Measured properties

Be (enthalpy of atomization to monatomic gas at 298 K, 298 K) was studied experimentally, and its cohesive energy equals 326.4 kJ/mol.